formula	heat of adsorption (experimental) [kcal/mol]
Ti (film, initial heat, low coverage, evaporated film, for O2)	236
Cu (dilute layer, chemisorption, for H2)	8
W ((111) face, desorption activation energy, most tightly bound state, for H2)	37
W (film, for O2, 298 K)	194
W (film, initial heat, approximate value, for CO)	125
Nb (atomically clean surface, for N)	175
Ag ((110) face, molecular adsorption, for O2)	9.3
Cr2O3 (initial heat, low coverage, for CO, 273 K)	15
Cu2O (initial heat, oxidized surface, for CO, 298 K)	47
Fe (integral heat, almost independent of coverage, for CO)	35
Pd ((111) face, zero coverage, for H2, 298 K)	20.8
Mo (zero-coverage limit, film or filament, for CO, 298 K)	60